{"formula": "Co (from measurements near half the Debye temperature)", "source": "measured", "Debye temperature [K]": 440}
{"formula": "Al72Pd20Mn8 (icosahedral quasicrystal, approximate)", "source": "measured", "Debye temperature [K]": 504}
{"formula": "La (β, at 0 K, calorimetric)", "source": "measured", "Debye temperature [K]": 140}
{"formula": "C (Fd-3m, diamond, effective value, 273 to 1100 K)", "source": "measured", "Debye temperature [K]": 1860}
{"formula": "C (Fd-3m, diamond, effective value at T, natural type Ia, calorimetric, 100 K)", "source": "measured", "Debye temperature [K]": 1989}
{"formula": "Si (low temperature limit)", "source": "measured", "Debye temperature [K]": 645}
{"formula": "Y (low-temperature limit, calorimetric)", "source": "measured", "Debye temperature [K]": 248}
{"formula": "TiNi2Sn (Heusler)", "source": "measured", "Debye temperature [K]": 290}